Laboratory data

In the laboratory, YCo1.35Al0.65 (P63/mmc, MgZn2 type) shows a unit cell of a = 5.36 Å, c = 8.63 Å.
In the laboratory, Ca9.27Sr0.73(PO4)6Cl2 (P63/m, apatite) shows a unit cell of a = 9.653 Å, c = 6.777 Å.